- Ba4Nd8.333ErTi18O54 (ceramic, at microwave frequencies): static permittivity (experimental) 79.5
- CsH3(SeO3)2 (at 100 kHz, along x1, 273 K): static permittivity (experimental) 80
- Al2O3 (ceramic, 99.5% purity, at 1 GHz, 298 K): static permittivity (experimental) 9.3
- SrZrO3 (ceramic, perovskite, approximate): static permittivity (experimental) 30
- Be3Al2Si6O18 (beryl, at 7 kHz, along c, 297 K): static permittivity (experimental) 5.95
- AlN (typical value): static permittivity (experimental) 9
- SnTe3O8 (ceramic, microwave, about 4 GHz, 12% porosity): static permittivity (experimental) 32
- AlN (ceramic, commercial substrate ceramic): static permittivity (experimental) 8.8
- Ba0.97La0.02(Mg0.5W0.5)O3 (ceramic, microwave frequency): static permittivity (experimental) 20
- CdSe (hexagonal, constant stress, in the basal plane, 298 K): static permittivity (experimental) 9.7
- YGdBaCuO5 (ceramic, at 10.9 GHz): static permittivity (experimental) 14
- TmFeO3 (orthoferrite, at 402 GHz, along c, 300 K): static permittivity (experimental) 27.8
- Ca0.3Li0.2Nd0.3Dy0.1TiO3 (ceramic, microwave frequency): static permittivity (experimental) 98
- LiNbO3 (film, polycrystalline film, ion-beam sputtered on Si): static permittivity (experimental) 29
- BaSO4 (barite, at about 100 MHz, along a): static permittivity (experimental) 7.65
- CdS (P63mc, wurtzite, along c): static permittivity (experimental) 9